Laboratory data

composition & method & unit cell \\
\hline
Al (Fm-3m, fcc, 293 K) & experiment & a = 4.041 Å \\
CdTm2S4 (Fd-3m, spinel) & experiment & a = 11.085 Å \\
CdMnCrO4 (Fd-3m, spinel) & experiment & a = 8.62 Å \\
TbAl4 (UAl4 type) & experiment & a = 4.43 Å, b = 6.261 Å, c = 13.706 Å \\
Si (face-centred cubic) & experiment & a = 5.43 Å \\
Li15Si4 (I-43d) & experiment & a = 10.685 Å \\
FeOF (P42/mnm, rutile) & experiment & a = 4.662 Å \\
AuPb2BiTe2S3 (buckhornite, orthorhombic, axis setting with a and c interchanged) & experiment & a = 9.374 Å, b = 12.326 Å, c = 4.073 Å \\
SrAgF4 (I4/mcm, KBrF4 type) & experiment & a = 5.74 Å, c = 11.12 Å \\
Er0.9Pr0.1Ba2Cu3O7 (powder, fully oxidised, oxygen content 7.00 ± 0.04, 298 K) & experiment & a = 3.819 Å, b = 3.888 Å, c = 11.676 Å \\
K3Fe(CN)6 & experiment & a = 8.4 Å, b = 10.44 Å, c = 7.04 Å \\
YbNi7B3 (I41/amd, 298 K) & experiment & c = 15.474 Å \\
MnF2 (P42/mnm, powder, rutile, 627 K) & experiment & a = 4.881 Å, c = 3.327 Å \\
TiO2 (TiO2(B)) & experiment & a = 12.163 Å, b = 3.735 Å, c = 6.513 Å \\
Ce3CrS6 (orthorhombic) & experiment & a = 13.52 Å, b = 16.8 Å, c = 4.2 Å \\
BaTiO3 (P4mm, tetragonal) & experiment & a = 3.999 Å, c = 4.017 Å \\
TiN (film, from (200) reflection, sputtered at -100 V bias, strained film) & experiment & a = 4.27 Å \\
NiFe1.5Al0.5O4 (Fd-3m, powder, spinel) & experiment & a = 8.26 Å \\
Pb2P2S6 (monoclinic) & experiment & a = 6.603 Å \\
Na2Ce2Sr6(PO4)6(OH)2 (P-3, apatite) & experiment & a = 9.62 Å \\
Cu26Nb2Ge6S32 (ceramic, cubic, hot-pressed at 750 C) & experiment & a = 10.687 Å \\
Ge30.1P15.9Te7.4 (Pm-3n, type-I clathrate) & experiment & a = 10.338 Å \\
BaFe10Al2O19 (powder, M-type hexaferrite) & experiment & a = 5.847 Å, c = 23.01 Å \\
ZnSnAs2 (I-42d, chalcopyrite, 298 K) & experiment & a = 5.851 Å, c = 11.704 Å \\
(NH4)2CdFe(NO2)6 (J2_1 or related type) & experiment & a = 10.3 Å \\
Co (Fm-3m, fcc) & experiment & a = 3.554 Å \\
La2Ni2.3Ga0.7 (Mo2NiB2 type) & experiment & a = 5.445 Å, b = 8.671 Å, c = 4.366 Å \\
La0.91Bi0.21Sc2.88(BO3)4 (R32, huntite-family, R32) & experiment & a = 9.837 Å, c = 7.986 Å \\
Co0.055Cr0.064Cu0.711Fe0.064Ni0.109 (polycrystal, fcc, interdendritic phase in two-phase clad layer, local EDS composition) & experiment & a = 3.6 Å \\
Ni6Se5 (orthorhombic, quenched from 420 C) & experiment & a = 6.863 Å, b = 17.09 Å, c = 11.821 Å \\
Ca2.7Sr0.3Co4O9 (ceramic, misfit-layered cobaltite, oxygen content 9+delta) & experiment & a = 4.843 Å, c = 10.881 Å \\
BaMg2Ge2 (I4/mmm, ThCr2Si2 type) & experiment & a = 4.67 Å, c = 11.33 Å \\